| composition | formation enthalpy [kJ/mol], experimental |
|---|---|
| V2O3 (298 K) | -1218.8 |
| Nb2O5 | -1903.3 |
| PbO | -218.2 |
| Hg2Cl2 (298 K) | -265.17 |
| EuSe (derived from mean atomisation enthalpy, 298.15 K) | -450.4 |
| KrF2 (solid, 298 K) | 15.5 |
| Li2S (298 K) | -446 |
| SeO3 (298 K) | -172.91 |
| Na0.679WO3 | -1007 |
| (NH4)2SO4 (orthorhombic, 298 K) | -1180.3 |
| NiTe (298 K) | -39 |
| TiCl2 (P-3m1, 298.15 K) | -515.5 |
| Cr3C2 (298 K) | -94.2 |
| Cu2As4Se7 (298 K) | -208.1 |
| UO4(H2O)4 (298.15 K) | -2394.8 |
| ZrC | -192 |